| compound | unit cell, measured |
|---|---|
| Zn3P2 (P42/nmc, tetragonal, Zn3P2 type (D5_9)) | a = 8.113 Å, c = 11.47 Å |
| CaB2Si2O8 (danburite, 298 K) | a = 8.04 Å, b = 8.77 Å, c = 7.74 Å |
| Zr2O(PO4)2 | a = 6.624 Å, b = 8.637 Å, c = 11.872 Å |
| HfS2 (P-3m1, CdI2 type) | a = 3.635 Å |
| KReO4 (I41/a, scheelite) | a = 5.675 Å, c = 12.7 Å |
| Ni3Sn4 (Ni3Sn4 type, monoclinic) | a = 12.269 Å |
| OsPS (arsenopyrite type, 298 K) | b = 5.78 Å |
| BaY0.5Pa0.5O3 ((NH4)3FeF6 type) | a = 8.718 Å |